| Material | Band-gap energy (eV) |
|---|---|
| barium oxide | 4.0 |
| diarsenic trioxide | 4.0 |